Measured properties

Researchers measured AgO (3d5/2, for Ag) and found that its core-level binding energy is 367.3 eV.
Researchers measured In2O3 (3d5/2, for In) and found that its core-level binding energy is 444.7 eV.
Researchers measured Nd2O3 (4p1/2, for Nd) and found that its core-level binding energy is 247 eV.
When KF (3p, for K) is measured, the core-level binding energy is 17.9 eV.
When Mn (2s, for Mn) is measured, the core-level binding energy is 769.4 eV.
When InN (film, 4d, relative to valence band maximum, for In) is measured, the core-level binding energy is 16.8 eV.
When Rb (4p3/2, for Rb) is measured, the core-level binding energy is 15.3 eV.
Researchers measured K (3p, for K) and found that its core-level binding energy is 18 eV.
Researchers measured Au (4p1/2 (N2), for Au) and found that its core-level binding energy is 644 eV.
When CaCO3 (3s, C1s at 285.0 eV, for Ca) is measured, the core-level binding energy is 43.8 eV.
When Sr(NO3)2 (3d5/2, for Sr) is measured, the core-level binding energy is 135.6 eV.
When NbCl5 (3d5/2, for Nb) is measured, the core-level binding energy is 208.2 eV.
When Er (4p1/2, for Er) is measured, the core-level binding energy is 366 eV.
Researchers measured Se (3d5/2, from valence band top, for Se) and found that its core-level binding energy is 54.6 eV.
When Pt (4f5/2, for Pt) is measured, the core-level binding energy is 74.4 eV.
When TiO2 (Ti 2p3/2, nanorod array, for Ti) is measured, the core-level binding energy is 458.5 eV.
When NiO (Ni 2p3/2, C 1s reference 284.6 eV, for Ni) is measured, the core-level binding energy is 853.5 eV.
When Bi2Ti2O7 (Fd-3m, powder, pyrochlore, 2p3/2, C 1s at 284.68 eV, for Ti) is measured, the core-level binding energy is 458.08 eV.
When NiO (Ni 2p3/2, for Ni) is measured, the core-level binding energy is 854.8 eV.
When NdCoO3 (3p, Co3+, for Co) is measured, the core-level binding energy is 60.5 eV.
Researchers measured LaH1.98 (5p3/2, for La) and found that its core-level binding energy is 17.6 eV.
When FeMnO3 (powder, cubic, 2p1/2, for Fe) is measured, the core-level binding energy is 724.75 eV.
Researchers measured (Ta2O5)0.85(TiO2)0.15 (film, 1s, for O) and found that its core-level binding energy is 530.2 eV.
Researchers measured Ti (2p3/2, for Ti) and found that its core-level binding energy is 455 eV.